Experiments find that Ti0.75V0.25 (polycrystal, for U, 1173 to 1673 K) has a diffusion prefactor D0 of 0.025 cm²/s.
Experiments find that Si (interstitial diffusion, intrinsic Si, for V, 873 to 1473 K) has a diffusion prefactor D0 of 0.009 cm²/s.
Experiment gives Ni (interdiffusion, 0 to 0.17 at% Al, for Al, 1073 to 1243 K) a diffusion prefactor D0 of 1.1 cm²/s.
Experiment gives CdTe (saturated Cd pressure, for Cd, 923 to 1173 K) a diffusion prefactor D0 of 326 cm²/s.